Q: What resistivity has been measured for Ni (residual resistivity subtracted, 200 K)?
A: 3.7 μΩ cm.

Task: give the experimental result for Cu (after 10% elongation at room temperature, 293 K).
Answer: resistivity 1.7 μΩ cm

Task: give the experimental result for Fe3Al.
Answer: resistivity 80 μΩ cm

Task: give the experimental result for U (α, along [001], 298 K).
Answer: resistivity 32 μΩ cm

Task: give the experimental result for Mo (bcc, 300 K).
Answer: resistivity 5.8 μΩ cm

Task: give the experimental result for Cu0.256Au0.744 (10 wt% Cu, 273 K).
Answer: resistivity 11 μΩ cm

Q: What resistivity has been measured for C6Li (stage 1, in the basal plane, 300 K)?
A: 4 μΩ cm.

Q: What resistivity has been measured for Bi (printed as electrical conductivity, 293 K)?
A: 110 μΩ cm.

Task: give the experimental result for Ca (Fm-3m, FCC, 298 K).
Answer: resistivity 3.4 μΩ cm

Task: give the experimental result for Fe (intrinsic, at ice point, 273 K).
Answer: resistivity 8.7 μΩ cm

Q: What resistivity has been measured for Au0.99Ge0.01 (disordered solid solution)?
A: 7.6 μΩ cm.

Q: What resistivity has been measured for CeB6 (ceramic, hot-pressed, extrapolated to zero porosity, 298 K)?
A: 29 μΩ cm.

Task: give the experimental result for Bi (R-3m, in the basal plane, 300 K).
Answer: resistivity 110 μΩ cm

Q: What resistivity has been measured for Al (pure, annealed, 293 K)?
A: 2.7 μΩ cm.

Q: What resistivity has been measured for Be (99.99 wt% pure, along c, 110 K)?
A: 0.18 μΩ cm.

Task: give the experimental result for In0.99973Bi0.00027 (dilute solid solution of Bi in In, 290 K).
Answer: resistivity 9 μΩ cm

Task: give the experimental result for Al (99.99% pure, 298 K).
Answer: resistivity 2.6 μΩ cm

Task: give the experimental result for Lu (P63/mmc, hcp, 295 K).
Answer: resistivity 53 μΩ cm

Task: give the experimental result for Ag0.597Pd0.403 (polycrystal, 293 K).
Answer: resistivity 21 μΩ cm

Q: What resistivity has been measured for Ti (ideal, residual resistivity subtracted, 295 K)?
A: 43 μΩ cm.

Q: What resistivity has been measured for Fe (conductivity, rounded to one figure)?
A: 10 μΩ cm.

Task: give the experimental result for Ti4O7 (ceramic, monolithic ceramic bar, may be porous, 293 K).
Answer: resistivity 4690 μΩ cm

Q: What resistivity has been measured for Ni (293 K)?
A: 6.9 μΩ cm.

Task: give the experimental result for VC0.88.
Answer: resistivity 98 μΩ cm

Task: give the experimental result for Cu (given as electrical conductivity, 293 K).
Answer: resistivity 1.7 μΩ cm

Q: What resistivity has been measured for Al (300 K)?
A: 2.7 μΩ cm.

Task: give the experimental result for Cs (35 K).
Answer: resistivity 1.9 μΩ cm

Q: What resistivity has been measured for La?
A: 61 μΩ cm.

Task: give the experimental result for Rh (ideal part, residual resistivity 0.0084 uohm cm separated, 273 K).
Answer: resistivity 4.3 μΩ cm

Q: What resistivity has been measured for KC8 (stage-1 graphite intercalate, in the basal plane, 90 K)?
A: 0.91 μΩ cm.

Task: give the experimental result for Yb (electrical conductivity, 298 K).
Answer: resistivity 29 μΩ cm

Task: give the experimental result for Cu (140 K).
Answer: resistivity 0.64 μΩ cm